composition & method & work function [eV] \\
\hline
Mg (polycrystal) & experiment & 3.68 \\
Ba (film, film on W, 90 K) & experiment & 2.42 \\
W ((100) face) & experiment & 4.58 \\
Zn & experiment & 4.11 \\
Mo (polycrystal, industrial wire) & experiment & 4.37 \\
Mg (clean surface in vacuum) & experiment & 3.65 \\
LaB6 (polycrystal, effective work function, mean over surface, 1373 K) & experiment & 2.92 \\
Ag & experiment & 4.29 \\
Si ((111) face, cleaved and annealed surface, p-type 200 ohm cm) & experiment & 4.6 \\
Ag ((111) face) & experiment & 4.75 \\
Ti (approximate) & experiment & 4.33 \\
Nb (W0 in W = W0 + alpha T, extrapolated to 0 K) & experiment & 4 \\
Na & experiment & 2.75 \\
Pd (face-centered cubic) & experiment & 4.97 \\
WO2 & experiment & 4.95 \\
Cr (film, polycrystalline film) & experiment & 4.5 \\